Experimental results

Measurements on CaMgSiO4 (monticellite (olivine), 298 K) yield an elastic constant C33 of 184 GPa. Measurements on InSe yield an elastic constant C33 of 36 GPa. By experiment, one obtains for KAl3Si3O10(OH)2 (muscovite mica) an elastic constant C33 of 55 GPa. By experiment, one obtains for V2O3 (273 K) an elastic constant C33 of 336 GPa. By experiment, one obtains for LiGaO2 (mm2) an elastic constant C33 of 155 GPa. Measurements on TiO2 (tetragonal, 298 K) yield an elastic constant C33 of 480 GPa. By experiment, one obtains for Li2GeO3 (orthorhombic, 293 K) an elastic constant C33 of 150 GPa. Measurements on MgSO4(H2O)7 (orthorhombic, 298 K) yield an elastic constant C33 of 32 GPa. Measurements on (PbMg0.3333Nb0.6667O3)0.67(PbTiO3)0.33 (poled, small signal) yield an elastic constant C33 of 104 GPa. Measurements on ZnSO4(H2O)7 (orthorhombic, 298 K) yield an elastic constant C33 of 32 GPa. Measurements on SiO2 (α-quartz, 294 K) yield an elastic constant C33 of 105 GPa. By experiment, one obtains for CdS (hexagonal, constant electric field) an elastic constant C33 of 94 GPa. Measurements on Sb (293 K) yield an elastic constant C33 of 43 GPa. Measurements on MgSiO3 (orthorhombic perovskite) yield an elastic constant C33 of 435 GPa. By experiment, one obtains for Te (293 K) an elastic constant C33 of 76 GPa. By experiment, one obtains for ZnO (P63mc, wurtzite) an elastic constant C33 of 210 GPa. Measurements on Al2O3 (trigonal, adiabatic, 298 K) yield an elastic constant C33 of 498 GPa. Measurements on Cd (hexagonal, adiabatic, 298 K) yield an elastic constant C33 of 51 GPa. By experiment, one obtains for P (black phosphorus, axis 3 layer normal) an elastic constant C33 of 70 GPa. By experiment, one obtains for CaCO3 (R-3c, calcite, 498 K) an elastic constant C33 of 83 GPa. Measurements on Cd (hexagonal, 298 K) yield an elastic constant C33 of 51 GPa. Measurements on SiO2 (β, hexagonal, adiabatic, high-temperature phase) yield an elastic constant C33 of 110 GPa. By experiment, one obtains for Be (P63/mmc, hcp, 298 K) an elastic constant C33 of 356 GPa. Measurements on Al0.91Sc0.09N (film, c-axis textured film) yield an elastic constant C33 of 326 GPa.